[measured] W (at 10300 nm, 298 K): refractive index = 10.1
[measured] NaAl11O17 (at 589 nm, β-alumina, greatest principal value): refractive index = 1.68
[measured] LiAlSi2O6 (at 589 nm, spodumene, least principal value): refractive index = 1.655
[measured] Ce2(MoO4)3 (at 589 nm, least principal value): refractive index = 2.0277
[measured] CuSeO3(H2O)2 (P21/c, at 589 nm, clinochalcomenite, least principal value): refractive index = 1.675
[measured] MgSiO3 (at 589 nm, enstatite (orthorhombic), greatest principal value): refractive index = 1.658
[measured] KLiMg2Si4O10F2 (at 589 nm, taeniolite, greatest principal value): refractive index = 1.57
[measured] Te (at 874 nm, hexagonal, in the basal plane): refractive index = 5.59
[measured] CdGeAs2 (I-42d, at 10600 nm, chalcopyrite, in the basal plane): refractive index = 3.5
[measured] Sb2O3 (at 589 nm, valentinite, middle principal value): refractive index = 2.35
[measured] Mg6Cr2CO3(OH)16(H2O)4 (at 589 nm, barbertonite, along c): refractive index = 1.529
[measured] MgF2 (n_infinity, electronic long-wavelength limit, in the basal plane): refractive index = 1.3734
[measured] Ru(NH3)4(NO)(OH)Cl2 (middle principal value): refractive index = 1.708
[measured] Ca2Mg0.75Al0.5Si1.75O7 (at 589 nm, melilite, in the basal plane): refractive index = 1.643
[measured] Cs (at 680 nm): refractive index = 0.35
[measured] RbCr(SO4)2(H2O)12 (cubic): refractive index = 1.482
[measured] NaAlSi3O8 (albite, average index): refractive index = 1.529
[measured] HCa2Fe2Si5O15 (at 589 nm, middle principal value): refractive index = 1.726
[measured] Ba3Ce2(CO3)5F2 (at 589 nm, cebaite, middle principal value): refractive index = 1.735
[measured] Na2S2O6(H2O)2 (at 589 nm, least principal value): refractive index = 1.482
[measured] BaS (Fm-3m, at 589 nm, B1, rock salt): refractive index = 2.155
[measured] Al2O3 (at 589 nm, mixed cation coordination 4 and 6, mean if anisotropic): refractive index = 1.696
[measured] Ge (infrared, 1-5 um): refractive index = 4
[measured] KMgCl3(H2O)6 (at 589 nm, carnallite, natural, New Mexico, middle principal value): refractive index = 1.474
[measured] SrCO3 (at 589 nm, strontianite, greatest principal value): refractive index = 1.667
[measured] SrVSi2O7 (at 589 nm, haradaite, least principal value): refractive index = 1.71
[measured] Be3Al2Si6O18 (P6/mcc, at 589 nm, beryl, hydrothermally grown, contains channel water and Na, in the basal plane, 298 K): refractive index = 1.588
[measured] Al2O3 (Cr-doped (ruby), along c): refractive index = 1.755
[measured] PbS (at 589 nm, galena): refractive index = 4.015
[measured] RbH2AsO4 (at 347.2 nm, in the basal plane): refractive index = 1.5971
[measured] NaF (at 589 nm, villiaumite, cubic, approximate value): refractive index = 1.328
[measured] BeAl2O4 (at 589 nm, chrysoberyl, synthetic alexandrite, least principal value): refractive index = 1.747